## LiNbO3 (at 633 nm, r13, clamped and unclamped equal, absolute value, congruent, 2 mol% ZrO2)
Experimental results
Pockels coefficient: 6.4 pm/V

## Ba0.25Sr0.75Nb2O6 (tetragonal (4mm), r33, low frequency)
Experimental results
Pockels coefficient: 1340 pm/V

## InP (F-43m, at 1064 nm, zincblende, r41, unclamped (constant stress))
Experimental results
Pockels coefficient: -1.32 pm/V

## KH2PO4 (at 546 nm, -42m, r41, unclamped)
Experimental results
Pockels coefficient: 8.77 pm/V

## LiNbO3 (trigonal 3m, r22)
Experimental results
Pockels coefficient: 3.4 pm/V

## NaNH4SO4(H2O)2 (at 632.8 nm, lecontite, phase I, r63, 296 K)
Experimental results
Pockels coefficient: 1.3 pm/V

## Sn2P2S6 (at 633 nm, monoclinic, r331, unclamped, 298 K)
Experimental results
Pockels coefficient: 140 pm/V

## LiTaO3 (r13, 303 K)
Experimental results
Pockels coefficient: 5.7 pm/V

## LiNbO3 (at 633 nm, r42)
Experimental results
Pockels coefficient: 32.6 pm/V

## CdS (at 10600 nm, hexagonal (6mm), r33)
Experimental results
Pockels coefficient: 2.75 pm/V

## Ba2NaNb5O15 (point group mm2, r23, unclamped)
Experimental results
Pockels coefficient: 13 pm/V

## BaTiO3 (P4mm, tetragonal, r13)
Experimental results
Pockels coefficient: 8 pm/V

## LiIO3 (hexagonal, r41, 298 K)
Experimental results
Pockels coefficient: 1.4 pm/V

## GaAs (infrared)
Experimental results
Pockels coefficient: 1.43 pm/V

## GaAs (F-43m, at 900 nm, zincblende, r41, unclamped)
Experimental results
Pockels coefficient: -1.6 pm/V

## KNbO3 (at 514 nm, r113 (r13), 298 K)
Experimental results
Pockels coefficient: 40 pm/V

## Rb2Mn2(SO4)3 (P213, langbeinite type, r41, 453-642 nm)
Experimental results
Pockels coefficient: 1.9 pm/V

## ZnS (F-43m, at 650 nm, sphalerite, r41)
Experimental results
Pockels coefficient: 2.1 pm/V

## LiNbO3 (trigonal, r13)
Experimental results
Pockels coefficient: 9.6 pm/V

## LiNbO3 (at 632.8 nm, r13, unclamped, congruent, 10 mol% MgO doped)
Experimental results
Pockels coefficient: 11.2 pm/V

## Ba0.8Na0.4Nb2O6 (at 633 nm, orthorhombic (mm2), r23, unclamped)
Experimental results
Pockels coefficient: 13.5 pm/V

## CdTe
Experimental results
Pockels coefficient: 4.5 pm/V

## AgGaS2 (at 633 nm, tetragonal (-42m), r63, unclamped)
Experimental results
Pockels coefficient: 3 pm/V

## Bi12SiO20 (longitudinal effect)
Experimental results
Pockels coefficient: 5 pm/V